[measured] MnFe2(PO4)2(OH)2(H2O)6 (strunzite, mineral sample, some Fe3+ on Mn site): Néel temperature = 50 K
[measured] Sr2IrO4 (I41/a, canted antiferromagnet): Néel temperature = 224 K
[measured] CoVO3 (triclinic): Néel temperature = 142 K
[measured] CeZn (Pm-3m, CsCl type): Néel temperature = 30 K
[measured] MnS1.07: Néel temperature = 156 K
[measured] CeAl2: Néel temperature = 4 K
[measured] Eu (bcc, to screw spin structure): Néel temperature = 91 K
[measured] TbMnO3 (orthorhombic perovskite, onset of incommensurate collinear spin density wave): Néel temperature = 45 K
[measured] RbMnF4(H2O) (canted, weak ferromagnetism): Néel temperature = 8.5 K
[measured] CsMnCl3(H2O)2 (three-dimensional ordering of chain compound): Néel temperature = 4.9 K
[measured] LaCrO3 (perovskite): Néel temperature = 290 K
[measured] CrN: Néel temperature = 287 K
[measured] PrBa2Cu3O7 (Pr ordering, approximate; orthorhombic, semiconducting): Néel temperature = 17 K
[measured] Fe0.343Co0.657Cl2(H2O)2 (upper of two magnetic transitions): Néel temperature = 12 K
[measured] Er (hexagonal, upper Néel point, longitudinal spin wave to paramagnetic): Néel temperature = 80 K
[measured] Tb2Mo3Si4 (approximate): Néel temperature = 19 K
[measured] MnS (β, hexagonal): Néel temperature = 110 K
[measured] CrAs (MnP type, first-order transition, on heating): Néel temperature = 272 K
[measured] Na0.40MnO2 (approximate): Néel temperature = 25 K
[measured] Ho (helical to paramagnetic): Néel temperature = 131 K
[measured] CoBr2(H2O)6: Néel temperature = 3.1 K
[measured] MnO2: Néel temperature = 90 K
[measured] V6O11: Néel temperature = 24 K
[measured] Lu2CoMnO6 (polycrystal, E*-type up-up-down-down order): Néel temperature = 43 K
[measured] CeSb (Fm-3m, NaCl type): Néel temperature = 16 K
[measured] TbNbO4: Néel temperature = 1.8 K
[measured] TbFeO3 (perovskite, rare-earth sublattice ordering, not Fe): Néel temperature = 3.2 K
[measured] Sm2CuO4 (T', ordering of Sm sublattice, not Cu): Néel temperature = 6 K
[measured] NiO (fcc cation lattice): Néel temperature = 520 K
[measured] Sm (α (rhombohedral), cubic sites): Néel temperature = 14 K
[measured] Pr2CuO4: Néel temperature = 284 K
[measured] Dy (helical to paramagnetic transition): Néel temperature = 176 K